Laboratory data

composition, source, magnetic anisotropy constant [MJ/m³]
Mn0.20Ni0.40Fe2.40O4 (295 K), measured, -0.0045
"Ba3Zn2Fe24O41 (Z-type hexaferrite, 293 K)", measured, 0.06